In the laboratory, Al6Si2O13 (ceramic, mullite, bulk density 2.82 g/cm3, 298 to 1073 K) shows a linear thermal expansion coefficient of 4.8 10⁻⁶/K.

In the laboratory, La0.87Sr0.1Cr0.95Cu0.05O3 (ceramic) shows a linear thermal expansion coefficient of 9.81 10⁻⁶/K.

According to lab measurements, (Mg0.7Co0.1Li0.1Sc0.1)2Si2O6 (protopyroxene, mean from room temperature, along a) has a linear thermal expansion coefficient of 6.5 10⁻⁶/K.

According to lab measurements, NbN (Fm-3m, cubic B1, 273 to 1273 K) has a linear thermal expansion coefficient of 10 10⁻⁶/K.

In the laboratory, BaTiO3 shows a linear thermal expansion coefficient of 8.5 10⁻⁶/K.

According to lab measurements, Ca2Mg5Si8O22(OH)2 (tremolite, along a, 297 to 973 K) has a linear thermal expansion coefficient of 12 10⁻⁶/K.

According to lab measurements, SiC (ceramic, sintered, Kyocera SC-201, 773 K) has a linear thermal expansion coefficient of 3.7 10⁻⁶/K.

According to lab measurements, Pb (approximate value) has a linear thermal expansion coefficient of 30 10⁻⁶/K.

In the laboratory, Al (300 K) shows a linear thermal expansion coefficient of 23.3 10⁻⁶/K.

In the laboratory, Al (polycrystal, 300 K) shows a linear thermal expansion coefficient of 23.64 10⁻⁶/K.

According to lab measurements, Al2O3 (ceramic, typical value, 1473 K) has a linear thermal expansion coefficient of 10 10⁻⁶/K.

According to lab measurements, Al2TiO5 (ceramic, polycrystalline average, 298 to 1273 K) has a linear thermal expansion coefficient of 0.8 10⁻⁶/K.

According to lab measurements, Mo5Si3 (I4/mcm, powder, W5Si3 type, along c, 293 to 773 K) has a linear thermal expansion coefficient of 13.7 10⁻⁶/K.

According to lab measurements, MgB2 has a linear thermal expansion coefficient of 8.1 10⁻⁶/K.

According to lab measurements, Ag0.964Sb0.036 (well-annealed alloy, 4 wt% Sb, provisional, 500 K) has a linear thermal expansion coefficient of 21.1 10⁻⁶/K.

According to lab measurements, Dy (along c, 297 K) has a linear thermal expansion coefficient of 15.6 10⁻⁶/K.

In the laboratory, Ag (mean coefficient up to T, 1073 K) shows a linear thermal expansion coefficient of 23.6 10⁻⁶/K.

According to lab measurements, Gd (along a, 350 K) has a linear thermal expansion coefficient of 5.5 10⁻⁶/K.

According to lab measurements, ZrC (cubic) has a linear thermal expansion coefficient of 6.7 10⁻⁶/K.

In the laboratory, BN (ceramic, hot-pressed, density 2.12 g/cm3, may contain B2O3 flux, along parallel to pressing direction, 298 to 1273 K) shows a linear thermal expansion coefficient of 7.51 10⁻⁶/K.

In the laboratory, Al2O3 (ceramic, ceramic of density 3800 kg/m3) shows a linear thermal expansion coefficient of 9 10⁻⁶/K.

According to lab measurements, Co has a linear thermal expansion coefficient of 12.5 10⁻⁶/K.

According to lab measurements, Ge has a linear thermal expansion coefficient of 5.2 10⁻⁶/K.

According to lab measurements, Si3N4 (ceramic, technical ceramic) has a linear thermal expansion coefficient of 4 10⁻⁶/K.